Reported measurements

As measured, H3PO3 is found to have a formation enthalpy of -227.7 kcal/mol.
As measured, SeO2 (291 K) is found to have a formation enthalpy of -56.36 kcal/mol.
Sc2(SeO3)3(H2O)10 (298 K) was studied experimentally, and its formation enthalpy equals -1326.5 kcal/mol.
As measured, Na3AlF6 (298 K) is found to have a formation enthalpy of -758 kcal/mol.
TiB2 (298 K) was studied experimentally, and its formation enthalpy equals -76.14 kcal/mol.
PbF4 (298 K) was studied experimentally, and its formation enthalpy equals -225 kcal/mol.
As measured, KHF2 (298 K) is found to have a formation enthalpy of -219.98 kcal/mol.
K3Sc(SO4)3 (298 K) was studied experimentally, and its formation enthalpy equals -960 kcal/mol.
As measured, Sb2O5 (298 K) is found to have a formation enthalpy of -230 kcal/mol.
As measured, Sn (gray) is found to have a formation enthalpy of -0.49 kcal/mol.
BaF2 was studied experimentally, and its formation enthalpy equals -286.5 kcal/mol.
As measured, CeS (Fm-3m, NaCl type, 298 K) is found to have a formation enthalpy of -109.1 kcal/mol.
As measured, POBr3 (298 K) is found to have a formation enthalpy of -109.6 kcal/mol.
As measured, WO3 is found to have a formation enthalpy of -201.4 kcal/mol.
As measured, SrCl2 (298 K) is found to have a formation enthalpy of -198.1 kcal/mol.
As measured, UO2 (298 K) is found to have a formation enthalpy of -259 kcal/mol.
HfO2 (298 K) was studied experimentally, and its formation enthalpy equals -271.1 kcal/mol.
As measured, YRe2 (298 K) is found to have a formation enthalpy of -32.45 kcal/mol.
NbSi2 (hexagonal) was studied experimentally, and its formation enthalpy equals -30 kcal/mol.
Zr5Si4 (298 K) was studied experimentally, and its formation enthalpy equals -195.3 kcal/mol.
Cu2O (298 K) was studied experimentally, and its formation enthalpy equals -40.7 kcal/mol.
As measured, Ag2MoO4 is found to have a formation enthalpy of -216.6 kcal/mol.
As measured, Na2O is found to have a formation enthalpy of -100.26 kcal/mol.
BaCl2 (298 K) was studied experimentally, and its formation enthalpy equals -205.3 kcal/mol.
As measured, CuFeO2 (298 K) is found to have a formation enthalpy of -127.3 kcal/mol.
As measured, HAuBr4(H2O)5 (298.15 K) is found to have a formation enthalpy of -398.7 kcal/mol.
LaAl2 (298 K) was studied experimentally, and its formation enthalpy equals -36.1 kcal/mol.
As measured, NH4NO3 (solid, 291 K) is found to have a formation enthalpy of -87.13 kcal/mol.
As measured, GaBr3 is found to have a formation enthalpy of -92 kcal/mol.
As measured, KH (Fm-3m, rock-salt, 298 K) is found to have a formation enthalpy of -14.5 kcal/mol.
As measured, Cr3C2 (orthorhombic) is found to have a formation enthalpy of -21.01 kcal/mol.
As measured, FeBr2 (298 K) is found to have a formation enthalpy of -60.02 kcal/mol.